Researchers measured MnB2 (hexagonal, 298 K) and found that its standard entropy is 44.4 J/(mol K).
When ZnSiO3 (298 K) is measured, the standard entropy is 85.8 J/(mol K).
Researchers measured In2S3 (cubic, 298 K) and found that its standard entropy is 163.6 J/(mol K).
When Al2Si2O5(OH)4 (kaolinite, 298.15 K) is measured, the standard entropy is 203.05 J/(mol K).
Researchers measured SiC (β, cubic, 298 K) and found that its standard entropy is 16.61 J/(mol K).
When Cu2S (298 K) is measured, the standard entropy is 116 J/(mol K).
When KCN is measured, the standard entropy is 128.52 J/(mol K).
When CuSO4 (orthorhombic) is measured, the standard entropy is 112 J/(mol K).
Researchers measured Cd (γ) and found that its standard entropy is 52 J/(mol K).
Researchers measured Li3N (hexagonal, 298 K) and found that its standard entropy is 62.6 J/(mol K).
Researchers measured CaCO3 (Pnma, aragonite, 298 K) and found that its standard entropy is 88 J/(mol K).
Researchers measured P (α-white, 298 K) and found that its standard entropy is 41.09 J/(mol K).